Values from experiment

| compound | refractive index, lab-measured |
|---|---|
| InSb (at 488 nm) | 3.512 |
| CsAlSi2O6 (at 589 nm, isometric) | 1.523 |